{"formula": "Ni40Fe10Al50 (Pm-3m, B2, for Ni)", "source": "measured", "diffusion prefactor D0 [cm²/s]": 0.129}
{"formula": "Ag (for Cd, 773 to 1173 K)", "source": "measured", "diffusion prefactor D0 [cm²/s]": 0.44}
{"formula": "Ti (Im-3m, polycrystal, β, higher-energy term of two listed, for V, 1173 to 1818 K)", "source": "measured", "diffusion prefactor D0 [cm²/s]": 1.4}
{"formula": "Ge (for Ge)", "source": "measured", "diffusion prefactor D0 [cm²/s]": 8}